Reported measurements

- SnS (indirect): band gap (lab-measured) 1.1 eV
- ZrO2 (film, XPS energy loss): band gap (lab-measured) 5.8 eV